- Mn4Fe2(PO4)4(OH)2(H2O)8 (jahnsite-(MnMnMn)): unit cell (experimental) a = 15.02 Å, b = 7.23 Å, c = 18.75 Å
- Fe2P: unit cell (experimental) a = 5.852 Å, c = 3.453 Å
- ThCo2Ge2 (I4/mmm, ThCr2Si2 type): unit cell (experimental) a = 4.109 Å, c = 9.934 Å
- HoCrS3 (monoclinic): unit cell (experimental) a = 5.66 Å, b = 10.61 Å, c = 21.27 Å
- Ti2N (δ', nominal composition, outside single-phase range, 298 K): unit cell (experimental) a = 4.14 Å, c = 8.805 Å
- CaSiO3 (wollastonite-2M, P21/a setting): unit cell (experimental) a = 15.409 Å, b = 7.322 Å, c = 7.063 Å
- K2H2P2O7(H2O)0.5: unit cell (experimental) a = 17.96 Å, b = 6.958 Å, c = 14.24 Å
- Cs0.4Mg0.4Cu1.6F6 (hexagonal tungsten bronze): unit cell (experimental) a = 7.231 Å, c = 7.419 Å
- Yb2O2SO4 (powder): unit cell (experimental) a = 13.071 Å, b = 4.115 Å, c = 7.96 Å
- AgGaGe4Se10 (orthorhombic): unit cell (experimental) b = 23.71 Å
- BaTiSi3O9 (P-6c2, benitoite): unit cell (experimental) a = 6.61 Å, c = 9.73 Å
- ZrN (Fm-3m, NaCl type (B1)): unit cell (experimental) a = 4.62 Å
- V (Im-3m, bcc): unit cell (experimental) a = 3.03 Å
- Au0.167Pd0.166Te0.667 (Pm-3m, simple cubic, metastable phase): unit cell (experimental) a = 2.93 Å
- CaNi5H4.859 (powder, γ): unit cell (experimental) a = 9.244 Å, b = 5.261 Å, c = 8.08 Å
- Pb2SO5 (lanarkite): unit cell (experimental) c = 7.066 Å
- Ge6Sb2Te9 (trigonal): unit cell (experimental) a = 4.197 Å, c = 93.75 Å
- (NH4)3H2P3O10(H2O)2: unit cell (experimental) a = 7.59 Å, b = 10.9 Å, c = 8.78 Å
- GeTe (Fm-3m, NaCl type, Ge-rich side, 733 K): unit cell (experimental) a = 6.01 Å
- KNbO3 (powder, orthorhombic perovskite, Amm2 setting): unit cell (experimental) a = 3.973 Å, b = 5.695 Å, c = 5.721 Å
- TiAl3 (I4/mmm, D0_22): unit cell (experimental) c = 8.608 Å
- Li3N (P6/mmm): unit cell (experimental) a = 3.66 Å, c = 3.89 Å
- FeTe2 (marcasite): unit cell (experimental) a = 6.26 Å, b = 5.25 Å, c = 3.87 Å
- HgGa2Se4 (I-4): unit cell (experimental) a = 5.71 Å
- Cr3Ir (Pm-3n, A15): unit cell (experimental) a = 4.668 Å
- AlC4B40 (R-3m, approximate composition): unit cell (experimental) a = 5.642 Å, c = 12.367 Å
- Nb5Si3 (α, tetragonal): unit cell (experimental) c = 11.884 Å
- Zn8P12N24S2 (cubic): unit cell (experimental) a = 8.227 Å
- PrP5O14 (type I): unit cell (experimental) a = 13.08 Å, b = 9.041 Å, c = 8.787 Å
- KFe(SO4)2(H2O)4 (goldichite): unit cell (experimental) a = 10.387 Å, b = 10.486 Å, c = 9.086 Å
- Zn (η, hexagonal): unit cell (experimental) a = 2.659 Å, c = 4.935 Å
- Mg5Ga2 (D8g): unit cell (experimental) a = 13.72 Å, b = 7.02 Å, c = 6.02 Å